{"formula": "Au", "source": "lab-measured", "vacancy formation energy [kcal/mol]": 21.6}
{"formula": "Ag", "source": "lab-measured", "vacancy formation energy [kcal/mol]": 25}
{"formula": "Cd", "source": "lab-measured", "vacancy formation energy [kcal/mol]": 9.2}